Sb2Te3 (film, 1.1e+19 carriers per cm³, Hall) by measurement -> hole mobility 457 cm²/(V s)
C (Fd-3m, film, 1e+15 carriers per cm³, diamond, B-doped 4e18 cm-3, epilayer with structural defects) by measurement -> hole mobility 550 cm²/(V s)
Se (amorphous, heavy holes, 300 K) by measurement -> hole mobility 0.15 cm²/(V s)
C (Fd-3m, diamond, approximate, 300 K) by measurement -> hole mobility 1600 cm²/(V s)
C60 (drift, 298 K) by measurement -> hole mobility 1.7 cm²/(V s)
GaP (F-43m, 77 K) by measurement -> hole mobility 420 cm²/(V s)
Cu2O (cubic, 300 K) by measurement -> hole mobility 100 cm²/(V s)
FeS2 (Pa-3, pyrite, p-type, Hall) by measurement -> hole mobility 2 cm²/(V s)
Si (film, p-type, acceptors 1.90e19 cm-3, MBE, in-plane, drift, 300 K) by measurement -> hole mobility 65 cm²/(V s)
GaSb (F-43m, 9e+15 carriers per cm³, zincblende, p-type, 77 K) by measurement -> hole mobility 5230 cm²/(V s)
Hg0.73Cd0.27Te (film, 2.3e+17 carriers per cm³, p-type, As-doped, MOCVD layer on GaAs, Hall, 77 K) by measurement -> hole mobility 277 cm²/(V s)
GaAs0.22Sb0.78 (1e+20 carriers per cm³, melt grown, 300 K) by measurement -> hole mobility 145 cm²/(V s)